composition	Knoop hardness (measured) [kgf/mm²]
LaB6 (cubic)	2800
AlAs (F-43m, zincblende, 300 K)	505
MgO (ceramic, typical value)	700
GdB4 (tetragonal)	1830
SiC (ceramic)	2800
Mo	275
MgO (Fm-3m, (001) face, rocksalt, along [110])	800
Si3N4 (ceramic, 100 g load)	2200
GaSb (zincblende, 300 K)	448
YVO4 (I41/amd, zircon, Nd-doped)	480
B4C	3500
SiC (polycrystal, CVD material, 950 g load, 1670 K)	410
B (100 g load)	2410
Ag (bulk, 15 g load)	61
C (diamond, type IIa or Ia, printed type a)	9000
SiC (ceramic, alpha, sintered, >98 wt% SiC, bulk density 3.14-3.18 g/cm3, 298 K)	2800
LaB6 (120 g load)	2500
Al2O3 (R-3c, sapphire (α), along c)	1900
Al2O3 ((11-20) face, surface cut 6 degrees off the face)	2600
Fe (Im-3m, (110) face, bcc, along [001])	240
B (crystalline boron)	2900
SiO2 (quartz, perpendicular to x and y cuts, 500 g load)	741
SiC (abrasive grain)	2700
Mo2C (P63/mmc, hexagonal close-packed L'3, 100 g load)	1520